Reported measurements

Measurements on GaAs (F-43m, zincblende, 300 K) yield a piezoelectric coefficient e14 of 0.16 C/m².

By experiment, one obtains for La3Ga5SiO14 (langasite) a piezoelectric coefficient e14 of 0.115 C/m².

By experiment, one obtains for La3Ga5SiO14 (langasite) a piezoelectric coefficient e14 of 0.13 C/m².

By experiment, one obtains for ZnSe (298 K) a piezoelectric coefficient e14 of 0.049 C/m².